Reported measurements

Fe (bcc, for Fe, 0 K) by measurement -> ordered moment 2.2 μB
ErRh4B4 (tetragonal, spontaneous, low-temperature saturated value, for Er, 0 K) by measurement -> ordered moment 5.6 μB
Mn1.9Cr0.1Sb (Mn(I) site, antiferromagnetic state, for Mn, 298 K) by measurement -> ordered moment 1.7 μB
Nd5Fe2B6 (Nd2 6c site, for Nd, 1.8 K) by measurement -> ordered moment 2.71 μB
DyBa2Cu3O7 (for Dy, along c, 0 K) by measurement -> ordered moment 6.9 μB
Cr (incommensurate spin density wave, below Néel point, for Cr) by measurement -> ordered moment 0.59 μB
Er (c-axis component, cone helical phase, for Er, along c) by measurement -> ordered moment 7.6 μB
Na2NiFeF7 (for Ni, 4.2 K) by measurement -> ordered moment 1.36 μB